Measured properties

formula & method & density [g/cm³] \\
\hline
Hg2Cl2 (tetragonal, 298 K) & experiment & 7.2 \\